Values from experiment

[measured] Nb5Ga4 (incongruent): melting point = 1540 °C
[measured] PF3: melting point = -151.5 °C
[measured] Te (grey): melting point = 450 °C
[measured] K2Hg3Ge2S8 (incongruent): melting point = 576 °C
[measured] (NH4)2FeCl5(H2O): melting point = 234 °C
[measured] Na3SbS3: melting point = 600 °C
[measured] CdSnAs2 (or peritectic or liquidus temperature): melting point = 606 °C
[measured] Si: melting point = 1423 °C
[measured] PH3: melting point = -133.8 °C
[measured] InP (F-43m, zincblende, under dissociation pressure of 2.75 MPa): melting point = 1062 °C
[measured] WOF4 (monoclinic): melting point = 106 °C
[measured] Mn3Ce2(NO3)12(H2O)24 (R-3, incongruent, transition to lower hydrate): melting point = 83.7 °C